Si (acceptor, for Zn-Fe pair) by measurement -> defect level below the conduction band 0.47 eV
GaP (deep donor, for O) by measurement -> defect level below the conduction band 0.9 eV